Values from experiment

As measured, LaNi5 (calorimetric) is found to have a Debye temperature of 341 K.